Experimental results

Measurements on I2 (granular) yield a static permittivity of 4. By experiment, one obtains for Ba8Ta6Ni0.5Zn0.5O24 (ceramic, microwave frequency) a static permittivity of 27.4. By experiment, one obtains for (Ta2O5)0.92(TiO2)0.08 (bulk, 8 mol% TiO2) a static permittivity of 126.2. By experiment, one obtains for KCl (at about 100 MHz) a static permittivity of 4.75. By experiment, one obtains for KBr a static permittivity of 4.8. Measurements on BaTiTe3O9 (ceramic, at 7.6 GHz) yield a static permittivity of 29. Measurements on LiH3(SeO3)2 (component 22, 298 K) yield a static permittivity of 12.9. By experiment, one obtains for Zr0.65Ti0.35O2 (amorphous, film, at 1 MHz, CVD film on Si) a static permittivity of 47. By experiment, one obtains for C (diamond, high-pressure synthetic) a static permittivity of 5.7. Measurements on K0.48Na0.52NbO3 (at 1 kHz, approximate) yield a static permittivity of 600. Measurements on ZrV2O7 (ceramic, above 10 MHz, excluding ionic relaxation and grain-boundary polarisation, 298 K) yield a static permittivity of 15.8. Measurements on CdS yield a static permittivity of 9.4. By experiment, one obtains for SiO2 (hexagonal, at 1 MHz, along c, 298 K) a static permittivity of 4.6. Measurements on BaTiO3 (at 1 MHz, along a, 298 K) yield a static permittivity of 2920. By experiment, one obtains for GaP (low frequency) a static permittivity of 11. By experiment, one obtains for Na0.49K0.49Ba0.02Nb0.98Sn0.0012Ti0.0188O3 (ceramic, 94.4% dense) a static permittivity of 380. Measurements on BaTiO3 (trigonal, approximate, below 1e8 Hz, 173 to 203 K) yield a static permittivity of 500. Measurements on K0.5Na0.5NbO3 (ceramic, perovskite, hot pressed, 298 K) yield a static permittivity of 500. Measurements on Ba8Ta6Ni0.25Zn0.75O24 (ceramic, at microwave frequency) yield a static permittivity of 27. Measurements on Pb5Nb10O30 (ceramic, tungsten bronze, 298 K) yield a static permittivity of 225. By experiment, one obtains for LiTaO3 (along c) a static permittivity of 43.4. Measurements on WO3 (amorphous, film, 298 K) yield a static permittivity of 90. Measurements on Mg2SiO4 (forsterite, at 1 MHz, along b, 293 K) yield a static permittivity of 7.71. Measurements on RbH2AsO4 (clamped, along c) yield a static permittivity of 24. Measurements on ZnTiO3 (ceramic, microwave frequency) yield a static permittivity of 21. By experiment, one obtains for SnS2 (along c) a static permittivity of 6.2. By experiment, one obtains for NH4H2PO4 (at 9.4 GHz, along c, 298 K) a static permittivity of 14.7. By experiment, one obtains for Li2MoO4 (ceramic, microwave frequency, sintered at 540 C) a static permittivity of 5.5. Measurements on BeO (microwave substrate value) yield a static permittivity of 6. Measurements on LiTaO3 (approximate typical value) yield a static permittivity of 60. By experiment, one obtains for Ta2O5 (approximate value) a static permittivity of 24. Measurements on BiFeO3 (film, at 100 kHz, film on Pt without buffer layer) yield a static permittivity of 90.9.